Reported measurements

When BaCo2(AsO4)2 (helimagnetic (incommensurate) order) is measured, the Néel temperature is 5.3 K.
When FeSn2 is measured, the Néel temperature is 378 K.
Researchers measured BaNi2V2O8 (R-3) and found that its Néel temperature is 50 K.
Researchers measured Rb2RuCl5(H2O) and found that its Néel temperature is 2.5 K.
Researchers measured DyCu0.6Zn0.4 and found that its Néel temperature is 45 K.
Researchers measured (NH4)2FeCl5(H2O) (Pnma, lower of two listed transition temperatures) and found that its Néel temperature is 6.9 K.
When Mn0.62Ni0.38 (fcc) is measured, the Néel temperature is 400 K.
Researchers measured HoIn3 and found that its Néel temperature is 11 K.
Researchers measured MnSe (F-43m, zincblende) and found that its Néel temperature is 110 K.
When EuZn2 (Imma, KHg2 type) is measured, the Néel temperature is 20 K.
Researchers measured Dy (helical order) and found that its Néel temperature is 176 K.
Researchers measured MoF3 (rhombohedral VF3 type) and found that its Néel temperature is 185 K.
When AgFeO2 (delafossite) is measured, the Néel temperature is 16 K.
Researchers measured RbFeF3 and found that its Néel temperature is 102 K.
Researchers measured CePd2Si2 (ambient pressure) and found that its Néel temperature is 10 K.
Researchers measured SmCrO3 and found that its Néel temperature is 190 K.
Researchers measured MnCl2(H2O)4 and found that its Néel temperature is 1.6 K.
Researchers measured Ce (P63/mmc, β, dhcp, hexagonal sites) and found that its Néel temperature is 14 K.
When ZnFe2O4 (Fd-3m, spinel, approximate) is measured, the Néel temperature is 10 K.
When CeIrGe3 (upper transition TN1, ambient pressure) is measured, the Néel temperature is 8.7 K.
Researchers measured HoFeO3 and found that its Néel temperature is 643 K.
Researchers measured FeO (film, approximate, native oxide on iron film) and found that its Néel temperature is 200 K.
Researchers measured Tb0.63Y0.37 and found that its Néel temperature is 176 K.
When Cr1.8Fe0.2O3 is measured, the Néel temperature is 247 K.
Researchers measured MnCrF5 and found that its Néel temperature is 6 K.
When Dy (helical order) is measured, the Néel temperature is 179 K.
Researchers measured RbFeCl3 and found that its Néel temperature is 2.5 K.
When Dy2O2S is measured, the Néel temperature is 5.1 K.
Researchers measured Fe2As (P4/nmm, Cu2Sb type) and found that its Néel temperature is 351 K.
When EuSe (Fm-3m, NaCl type, metamagnetic) is measured, the Néel temperature is 4.6 K.
Researchers measured FeOOH (α) and found that its Néel temperature is 393 K.
Researchers measured Fe0.26W0.74O2.22F0.78 (powder, annealed 45 h at 600 C, disordered) and found that its Néel temperature is 62 K.